Bi12SiO20 by measurement -> elastic constant C11 130 GPa